Reported measurements

MgH(AsO4)(H2O)7 (roesslerite) by measurement -> density 1.94 g/cm³